{"formula": "CsAgTeS3 (β-KAgTeS3 type, congruent)", "source": "experimental", "melting point [°C]": 293}
{"formula": "Cr7C3", "source": "experimental", "melting point [°C]": 1726}
{"formula": "Bi (rhombohedral)", "source": "experimental", "melting point [°C]": 271}
{"formula": "InP (F-43m, zinc-blende)", "source": "experimental", "melting point [°C]": 1071}
{"formula": "Pm (β)", "source": "experimental", "melting point [°C]": 1042}
{"formula": "LiYF4 (I41/a, scheelite, Nd-doped laser crystal)", "source": "experimental", "melting point [°C]": 825}
{"formula": "TiO2", "source": "experimental", "melting point [°C]": 1925}
{"formula": "CoB", "source": "experimental", "melting point [°C]": 1460}
{"formula": "TiSi2 (orthorhombic, approximate)", "source": "experimental", "melting point [°C]": 1540}
{"formula": "CdSb", "source": "experimental", "melting point [°C]": 452}
{"formula": "Os", "source": "experimental", "melting point [°C]": 3050}
{"formula": "BaFeF4 (Cmc21)", "source": "experimental", "melting point [°C]": 720}
{"formula": "Pt0.552Rh0.448", "source": "experimental", "melting point [°C]": 1925}
{"formula": "RbCl", "source": "experimental", "melting point [°C]": 724}
{"formula": "K2BaCl4", "source": "experimental", "melting point [°C]": 660}
{"formula": "C2N2", "source": "experimental", "melting point [°C]": -27.2}